PbTe by measurement -> heat of fusion 57 kJ/mol
Tl2S by measurement -> heat of fusion 12.55 kJ/mol
Tc2O7 by measurement -> heat of fusion 47.5 kJ/mol
KCN (cubic) by measurement -> heat of fusion 14.6 kJ/mol
Rh by measurement -> heat of fusion 27.3 kJ/mol
Er by measurement -> heat of fusion 19.92 kJ/mol
WOCl4 by measurement -> heat of fusion 45 kJ/mol
NH4HSO4 by measurement -> heat of fusion 14.2 kJ/mol
Ni (Fm-3m, fcc) by measurement -> heat of fusion 17.2 kJ/mol
Zn (P63/mmc, hcp) by measurement -> heat of fusion 7.28 kJ/mol
FeCl3 (hexagonal) by measurement -> heat of fusion 43.1 kJ/mol
Si by measurement -> heat of fusion 50 kJ/mol